According to lab measurements, Cr2O3 (film, 2p1/2, in passive film on Ni superalloy, for Cr) has a core-level binding energy of 585.3 eV.
According to lab measurements, WO3 (powder, monoclinic, W 4f5/2, W6+, for W) has a core-level binding energy of 37.7 eV.
In the laboratory, ZrO2 (cubic, 3d3/2, for Zr) shows a core-level binding energy of 184.4 eV.
In the laboratory, I (4d5/2, for I) shows a core-level binding energy of 50 eV.
In the laboratory, LaFeO3 (powder, rhombohedral perovskite, 2p3/2, for Fe) shows a core-level binding energy of 709.6 eV.
In the laboratory, GaI3 (3p3/2, for Ga) shows a core-level binding energy of 106.8 eV.
In the laboratory, CeO2 (Ce 4d3/2, for Ce) shows a core-level binding energy of 111.7 eV.
According to lab measurements, Cs2SnI6 (Fm-3m, film, 3d3/2, for Cs) has a core-level binding energy of 739 eV.